| composition | electron mobility [cm²/(V s)], experimental |
|---|---|
| TiO2 (film, anatase, Nb-doped (TNO), epitaxial film, approximate value, 298 K) | 16 |
| GaP (77 K) | 2500 |
| Ga2O3 (C2/m, film, 8e+19 carriers per cm³, β, Si-doped, homoepitaxial (010) MOCVD, Hall, 300 K) | 13 |
| ZnO (film, 1.2e+17 carriers per cm³, n-type, MBE film on c-sapphire with annealed MgO buffer, Hall, 298 K) | 120 |
| ZnTe (n-type, semi-insulating, unilluminated) | 73 |
| Ge (bulk, 300 K) | 3900 |
| CdTe (film, epitaxial layer, highest reported, low temperature) | 5700 |
| CuInSe2 (4e+17 carriers per cm³, n-type, annealed under S or Se deficiency) | 320 |
| CoSi (n-type, approximate, 300 K) | 43 |
| VO2 (low-temperature, just below the transition, along rutile c axis, along c, Hall) | 0.5 |
| CdIn2O4 (film, 4e+20 carriers per cm³, degenerate n-type) | 57 |
| InAs (film, undoped n-type, MBE layer 6-10 um thick on GaAs, Hall, 77 K) | 40000 |
| Ga0.69In0.31As (polycrystal, 1.6e+07 carriers per cm³, Fe-doped, high resistivity, Hall, 300 K) | 2395 |
| GaAs (1.7e+17 carriers per cm³, n-type, neutron transmutation doped, annealed at 800 C, Hall, 300 K) | 3970 |
| AgCl (drift, 86 K) | 274 |
| SiC (P63mc, 4H, low doping, in the basal plane, 298 K) | 1020 |
| CdS (film, cubic, n-type, chemical bath deposited at 55 C, grain-boundary limited, Hall) | 0.3228 |
| GaN (P63mc, wurtzite, purest material, drift, 300 K) | 1500 |
| ZnS (purest material, drift, 300 K) | 165 |
| AgBr (Fm-3m, sodium chloride structure, bulk crystal, trap-limited drift mobility, drift, 298 K) | 60 |
| GaN (film, 8.5e+17 carriers per cm³, n-type, Si-doped, on c-plane sapphire, Hall, 298 K) | 358 |
| GaAs (film, 1.2e+15 carriers per cm³, n-type, N-doped epitaxial layer, NH3 added in growth) | 3000 |
| InP (film, 3e+13 carriers per cm³, undoped MOVPE epilayer, 298 K) | 6000 |
| CdTe (purest material, drift, 300 K) | 1000 |